Experimental results

By experiment, one obtains for ZrN (fcc metal lattice) a melting point of 2950 °C.
By experiment, one obtains for Cs3TiBr6 a melting point of 670 °C.
Measurements on Mg(PO3)2 yield a melting point of 1160 °C.
By experiment, one obtains for CsTaCl6 a melting point of 540 °C.
Measurements on CdTb2S4 (I-43d, Th3P4 type, congruent) yield a melting point of 1370 °C.
By experiment, one obtains for Mg2Pb (cubic) a melting point of 550 °C.
By experiment, one obtains for Ti (commercial purity) a melting point of 1690 °C.
Measurements on TmI3 (hexagonal) yield a melting point of 1020 °C.
By experiment, one obtains for Li2GeO3 a melting point of 1240 °C.
Measurements on TiC0.5N0.5 (maximum of solid-solution melting curve) yield a melting point of 3180 °C.
Measurements on KNbO3 (Pm-3m, cubic perovskite) yield a melting point of 1040 °C.
Measurements on Fe0.527Al0.473 (Pm-3m, B2) yield a melting point of 1320 °C.
Measurements on K4P2O7 yield a melting point of 1090 °C.
Measurements on KNbO3 yield a melting point of 1050 °C.
Measurements on HgBr2 (Cmc21, orthorhombic) yield a melting point of 241 °C.
By experiment, one obtains for MgCl2 a melting point of 714 °C.
By experiment, one obtains for SbH3 a melting point of -94 °C.
By experiment, one obtains for FeTiO3 (ilmenite) a melting point of 1360 °C.
Measurements on Cs2ZrI6 yield a melting point of 788 °C.
Measurements on YbEr2S4 (orthorhombic) yield a melting point of 2010 °C.
By experiment, one obtains for Ir a melting point of 2450 °C.
By experiment, one obtains for SiO a melting point of 1700 °C.
By experiment, one obtains for XeF6 (solid, as observed, slightly impure sample) a melting point of 49 °C.
Measurements on Dy(NO3)3(H2O)5 (melts in its own water of crystallisation) yield a melting point of 89 °C.
Measurements on YCa4O(BO3)3 (approximate) yield a melting point of 1510 °C.
Measurements on C3S2 yield a melting point of 0.4 °C.
Measurements on Na2S2O3(H2O)5 yield a melting point of 46 °C.
By experiment, one obtains for Li2Si (congruent) a melting point of 752 °C.
Measurements on GaHo yield a melting point of 1280 °C.
By experiment, one obtains for TiSi2 a melting point of 1460 °C.
By experiment, one obtains for Co2Hf a melting point of 1570 °C.
By experiment, one obtains for RbPO3 a melting point of 810 °C.